Measured properties

Experiment gives Tl2NaRhF6 (Fm-3m, powder, elpasolite) a unit cell of a = 8.526 Å.